{"formula": "MgF2 (at 488 nm, in the basal plane)", "source": "experimental", "refractive index": 1.382}
{"formula": "BaSe (at 675 nm)", "source": "experimental", "refractive index": 2.23}
{"formula": "CaMoO4 (at 404.66 nm, in the basal plane, 292.65 K)", "source": "experimental", "refractive index": 2.0445}
{"formula": "(NH4)2Mg(CrO4)2(H2O)6 (at 671 nm, monoclinic, greatest principal value)", "source": "experimental", "refractive index": 1.639}
{"formula": "Pb2(UO2)3(PO4)2(OH)4(H2O)5 (P21/m, at 589 nm, dumontite, middle principal value)", "source": "experimental", "refractive index": 1.87}
{"formula": "Lu2O3 (ceramic)", "source": "experimental", "refractive index": 1.91}
{"formula": "C (Fd-3m, at 480 nm, diamond, 298 K)", "source": "experimental", "refractive index": 2.4368}
{"formula": "S (Fddd, at 589 nm, alpha orthorhombic, least principal value, 298 K)", "source": "experimental", "refractive index": 1.957}
{"formula": "BP (at 488 nm, 298 K)", "source": "experimental", "refractive index": 3.32}
{"formula": "CdS (at 1150 nm, hexagonal, in the basal plane)", "source": "experimental", "refractive index": 2.32}
{"formula": "NaAlSiO4 (P63, at 589 nm, nepheline, in the basal plane)", "source": "experimental", "refractive index": 1.544}
{"formula": "MgF2 (polycrystal, at 587.6 nm)", "source": "experimental", "refractive index": 1.389}
{"formula": "CrO(OH) (at 589 nm, in the basal plane)", "source": "experimental", "refractive index": 2.155}
{"formula": "ZrO2 (film, deposited on substrate at 350 C)", "source": "experimental", "refractive index": 2.05}
{"formula": "NH4H2PO4 (at 589 nm, tetragonal, in the basal plane, 298 K)", "source": "experimental", "refractive index": 1.525}
{"formula": "CaAl2Si4O12(H2O)3.5 (at 589 nm, leonhardite, partially dehydrated natural laumontite, middle principal value)", "source": "experimental", "refractive index": 1.516}
{"formula": "SiO2 (amorphous, at 587.6 nm, quartz glass)", "source": "experimental", "refractive index": 1.46}
{"formula": "Al2O3 (R-3c, at 1319 nm, sapphire, in the basal plane)", "source": "experimental", "refractive index": 1.7502}
{"formula": "LiKPt(CN)4(H2O)3 (at 589 nm, least principal value)", "source": "experimental", "refractive index": 1.6237}
{"formula": "Ge (infrared transmission band)", "source": "experimental", "refractive index": 4}
{"formula": "CdS (at 1150 nm, along c)", "source": "experimental", "refractive index": 2.336}
{"formula": "SnTe (Fm-3m, rock-salt, 300 K)", "source": "experimental", "refractive index": 6.5}
{"formula": "CuGaSe2 (at 1000 nm, tetragonal, in the basal plane)", "source": "experimental", "refractive index": 2.8358}
{"formula": "LiF (at 589 nm, 293 K)", "source": "experimental", "refractive index": 1.3915}
{"formula": "CaCO3 (at 589 nm, orthorhombic, middle principal value, 298 K)", "source": "experimental", "refractive index": 1.681}
{"formula": "Bi2O3", "source": "experimental", "refractive index": 2.42}
{"formula": "LiNbO3 (R3c, at 650 nm, in the basal plane, 298 K)", "source": "experimental", "refractive index": 2.2862}
{"formula": "Na2SiO3(H2O)6 (at 589 nm, α, least principal value)", "source": "experimental", "refractive index": 1.488}
{"formula": "Ca4Al2O6Cl2(H2O)10 (at 589 nm, in the basal plane)", "source": "experimental", "refractive index": 1.55}
{"formula": "TiO2 (P42/mnm, rutile, mean over the principal directions)", "source": "experimental", "refractive index": 2.71}
{"formula": "Cs2Co(SO4)2(H2O)6 (at 656 nm, least principal value)", "source": "experimental", "refractive index": 1.5032}
{"formula": "K2CuCl4(H2O)2 (at 527 nm, along c)", "source": "experimental", "refractive index": 1.6227}